formula & method & Debye temperature [K] \\
\hline
Ti (calorimetric, 0 to 8 K) & experiment & 421 \\